Laboratory data

formula, source, Néel temperature [K]
CoBr2(H2O)6, lab-measured, 3.2
"HoAu2In (Fm-3m, L2_1 (Heusler))", lab-measured, 2.6
Dy2O2SO4 (phase boundary extrapolated to zero field), lab-measured, 8
ScMnO3 (hexagonal), lab-measured, 120
CaFeO3, lab-measured, 120
FeP, lab-measured, 123
FeP, lab-measured, 125
Mn1.46Ga0.54O3 (upper transition), lab-measured, 16
"TbFeO3 (Pnma, Tb sublattice ordering, Fe orders far higher, for Tb)", lab-measured, 8.3
"Fe2TeO6 (P42/mnm, trirutile)", lab-measured, 219
Na2MnFeF7, lab-measured, 97
"Na2IrO3 (honeycomb, zigzag order)", lab-measured, 18